Experimental results

Researchers measured PbB4O7 and found that its standard entropy is 166.94 J/(mol K).

Researchers measured Fe(OH)3 (298 K) and found that its standard entropy is 106.97 J/(mol K).

Researchers measured WO3 (triclinic) and found that its standard entropy is 76 J/(mol K).

Researchers measured NH4N3 (solid, 298 K) and found that its standard entropy is 112.6 J/(mol K).

When ThC (Fm-3m, NaCl type) is measured, the standard entropy is 58 J/(mol K).

When Na2HPO4 (298 K) is measured, the standard entropy is 151 J/(mol K).

When BiCl3 (298 K) is measured, the standard entropy is 172 J/(mol K).

Researchers measured Th (α, 298 K) and found that its standard entropy is 53.39 J/(mol K).

Researchers measured Sn (Fd-3m, α (grey), 298 K) and found that its standard entropy is 44.14 J/(mol K).

When MgSiO3 (298 K) is measured, the standard entropy is 67.78 J/(mol K).

When GaI3 (orthorhombic, 298 K) is measured, the standard entropy is 203.8 J/(mol K).

When FeOOH (298.15 K) is measured, the standard entropy is 60.38 J/(mol K).

When CdSe (α, second law evaluation, 298.15 K) is measured, the standard entropy is 85 J/(mol K).

When CuTlSe2 (298 K) is measured, the standard entropy is 176.1 J/(mol K).

Researchers measured Al2SiO5 (Pnma, sillimanite, 298 K) and found that its standard entropy is 95.08 J/(mol K).

Researchers measured CaTiSiO5 (titanite, 298.15 K) and found that its standard entropy is 129.29 J/(mol K).